By experiment, one obtains for Ca3Al2O6 (cubic, incongruent) a melting point of 1539 °C.

Measurements on Al (fcc) yield a melting point of 660.45 °C.

Measurements on AlB12 (incongruent) yield a melting point of 2070 °C.

Measurements on Bi2Se3 yield a melting point of 706 °C.

By experiment, one obtains for (NH4)2SO4 (orthorhombic, closed system, decomposes in open system) a melting point of 513 °C.

By experiment, one obtains for Be (β) a melting point of 1287 °C.

Measurements on Li3AlF6 yield a melting point of 783 °C.

Measurements on Pu4O7 yield a melting point of 2340 °C.